According to lab measurements, Fe (γ, in argon, 1653 K) has a mean surface energy of 2.17 J/m².

In the laboratory, Cu (solid, in helium, 1273 K) shows a mean surface energy of 1.68 J/m².

In the laboratory, Ca(OH)2 (powder, internal surface energy (enthalpy), not free energy, 298 K) shows a mean surface energy of 1.18 J/m².

In the laboratory, Cu (solid/vapour, average over faces, 1320 K) shows a mean surface energy of 1.67 J/m².

In the laboratory, Fe (δ, extrapolated to the melting point, 1809 K) shows a mean surface energy of 2.08 J/m².

According to lab measurements, Ag (solid-vapor, thin wires) has a mean surface energy of 1.2 J/m².

According to lab measurements, Al2O3 (approximate value) has a mean surface energy of 0.97 J/m².

In the laboratory, Cu (solid-vapor) shows a mean surface energy of 1.65 J/m².

In the laboratory, Ni (at melting point) shows a mean surface energy of 1.81 J/m².

In the laboratory, Fe (polycrystal, bcc) shows a mean surface energy of 2.452 J/m².